## (NH4)6P6O18(NH4Cl)(H2O)
Experimental results
unit cell: a = 6.783 Å, b = 10.101 Å, c = 19.33 Å

## LaCu2Ge2 (I4/mmm, CeAl2Ga2 type)
Experimental results
unit cell: a = 4.265 Å, c = 10.17 Å

## Ba3Fe26O41 (P63/mmc, Z, 298 K)
Experimental results
unit cell: a = 5.9 Å, c = 52.3 Å

## SmB66 (Fm-3c, YB66 type, single-phase sample)
Experimental results
unit cell: a = 23.474 Å